Reported measurements

As measured, Mg2Si0.6Sn0.4 (1.8e+20 carriers per cm³, density-of-states, from Sommerfeld coefficient, Sb-doped (y = 0.01)) is found to have an electron mass of 1.1 m_e.